In the laboratory, KH2PO4 (298 K) shows a formation enthalpy of -362.7 kcal/mol.
According to lab measurements, Ag2Te (SOL-A (low-temperature), 298 K) has a formation enthalpy of -8.6 kcal/mol.
According to lab measurements, V2B3 (298 K) has a formation enthalpy of -82.5 kcal/mol.
According to lab measurements, ZrO(NO3)2(H2O)6 (298 K) has a formation enthalpy of -737.6 kcal/mol.
According to lab measurements, KF(H2O)2 (298 K) has a formation enthalpy of -277 kcal/mol.
According to lab measurements, AlH3 (298 K) has a formation enthalpy of -2.75 kcal/mol.
In the laboratory, CrCl2(H2O)3 (298 K) shows a formation enthalpy of -308.9 kcal/mol.
According to lab measurements, Al2O3 (R-3c, corundum) has a formation enthalpy of -398.6 kcal/mol.
In the laboratory, Fe3P (298 K) shows a formation enthalpy of -40 kcal/mol.
According to lab measurements, NaClO4 (orthorhombic, 298 K) has a formation enthalpy of -92.18 kcal/mol.
In the laboratory, Ca2Al2SiO7 (gehlenite) shows a formation enthalpy of -953.4 kcal/mol.
In the laboratory, KH2PO4 (298 K) shows a formation enthalpy of -373.36 kcal/mol.